Laboratory data

SrFe4As12 (Im-3, filled skutterudite) | lab-measured | Curie-Weiss temperature 36 K
UCo2 (Laves phase, Curie-Weiss fit over 50-290 K) | lab-measured | Curie-Weiss temperature -505 K